Values from experiment

- SiC (tetrahedrally coordinated): static permittivity (measured) 9.8
- Bi2S3 (Pnma, orthorhombic, in the basal plane): static permittivity (measured) 38
- SiO2 (amorphous, fused quartz, microwave frequencies): static permittivity (measured) 3.8
- Mg4Nb2O9 (ceramic, at microwave frequency): static permittivity (measured) 11
- SiO2 (quartz, 100 Hz to 10 MHz, in the basal plane): static permittivity (measured) 4.6
- PbMg0.3667Nb0.5333W0.1O3 (ceramic, relaxor, 298 K): static permittivity (measured) 2300
- Ba3MgTa2O9 (ceramic, microwave/millimetre-wave frequency): static permittivity (measured) 24
- Ba4(Sm0.85Pr0.15)9.3333Ti18O54 (ceramic, tungsten bronze, microwave frequency, sintered at 1375 C): static permittivity (measured) 80
- LiNbO3 (film, <0001> textured polycrystalline film, 0.37 um, sputtered in Ar, along c, 293 K): static permittivity (measured) 28
- Sr3NbGa3Si2O14 (Ca3Ga2Ge4O14 type, in the basal plane): static permittivity (measured) 12
- CdS (hexagonal 6mm, clamped, along c): static permittivity (measured) 9.5
- NaBr: static permittivity (measured) 6
- Pb0.63Ca0.37ZrO3 (ceramic, at 2.8 GHz): static permittivity (measured) 110
- KH2PO4 (tetragonal, in the basal plane, 298 K): static permittivity (measured) 43
- Ta2O5 (approximate value, 298 K): static permittivity (measured) 25
- Al2O3 (amorphous, film, approximate, reactively sputtered film 0.1-0.3 um thick): static permittivity (measured) 8
- LiGaO2 (mm2, constant stress, along c): static permittivity (measured) 9.2
- PbSO4 (anglesite, principal axis 3): static permittivity (measured) 27
- LiF (at 100 Hz to 10 GHz, 298 K): static permittivity (measured) 9
- Pb0.5Ca0.5Cr0.5Nb0.5O3 (ceramic, at microwave frequency): static permittivity (measured) 43
- Gd2O3: static permittivity (measured) 16
- GdScO3 (film, epitaxial film, 10 kHz to 1 MHz): static permittivity (measured) 20
- BeAl2O4 (along b, 298 K): static permittivity (measured) 9.1
- Ba0.56Sr0.44ZrO3 (ceramic, at 1.6 kHz, 96.5% dense): static permittivity (measured) 35
- Ca3Ti2O7 (ceramic, at 1 MHz, 298 K): static permittivity (measured) 55
- SiO2 (amorphous, fused silica, high-frequency (electrical) value, 298 K): static permittivity (measured) 3.7
- Ba2NaNb5O15 (constant strain, along b): static permittivity (measured) 205
- Al2O3 (R-3c, ceramic, corundum, at 1 MHz, 99.7 wt% alumina, commercial substrate): static permittivity (measured) 10
- Sm0.4Y0.6TiNbO6 (ceramic, microwave frequency): static permittivity (measured) 20
- CdS (300 K): static permittivity (measured) 8.9
- BaZr0.2Ti0.8O3 (film, perovskite, zero field, low frequency, polycrystalline film on Pt/Ti/SiO2/Si, 298 K): static permittivity (measured) 641
- Be3Al2Si6O18 (beryl, in the basal plane): static permittivity (measured) 7